Experimental results

Ca3Fe2(SiO4)3 (andradite garnet, demantoid gem variety, approximate specific gravity) by measurement -> density 3.84 g/cm³
Na3AlF6 (cryolite, mineral specific gravity) by measurement -> density 2.98 g/cm³
Cu2O (cubic) by measurement -> density 6.1 g/cm³
H2O (P42/nmc, ice VI, high-pressure phase held at 1 atm, 98 K) by measurement -> density 1.31 g/cm³
Pt0.9Ir0.1 (approximate) by measurement -> density 21.5 g/cm³
NaNO2 (orthorhombic) by measurement -> density 2.168 g/cm³
MgO (ceramic, true density, 98.8% purity) by measurement -> density 3.56 g/cm³
Fe0.55Cu0.45SO4(H2O)5 (P-1, siderotil, X-ray density) by measurement -> density 2.212 g/cm³
Sm2Pb(SiSe4)2 (trigonal, calculated from X-ray cell) by measurement -> density 5.83 g/cm³
RuO4 (brown) by measurement -> density 3.29 g/cm³
PuOI (P4/nmm, tetragonal, PbFCl type) by measurement -> density 8.46 g/cm³
V5Si3 by measurement -> density 5.27 g/cm³
Rh (Fm-3m, fcc) by measurement -> density 12.45 g/cm³
Ga2O3 (R-3c, α (corundum), X-ray density, 297 K) by measurement -> density 6.4762 g/cm³
Mn4Be3(SiO4)3S (helvine) by measurement -> density 3.2 g/cm³
Pu (listed with atomic mass 244, 293 K) by measurement -> density 20.26 g/cm³
BaDy2S4 (Pnma, CaFe2O4 type) by measurement -> density 5.48 g/cm³
W2C (given as specific gravity) by measurement -> density 17.15 g/cm³
Na2Ca2Al6Si9O30(H2O)8 (mesolite, given as specific gravity) by measurement -> density 2.3 g/cm³
BaMnO4 (298 K) by measurement -> density 4.85 g/cm³
CsAl(SO4)2(H2O)12 (293 K) by measurement -> density 1.9995 g/cm³
TiH2 (approximate value, 298 K) by measurement -> density 3.78 g/cm³
SiO2 (quartz, initial density before shock) by measurement -> density 2.65 g/cm³
Pt (specific gravity of solid metal) by measurement -> density 21.4 g/cm³